Laboratory data

FeCl3 (R-3, DO5) by measurement -> unit cell a = 6.05 Å, c = 17.38 Å
CsFePdF6 (cubic) by measurement -> unit cell a = 10.64 Å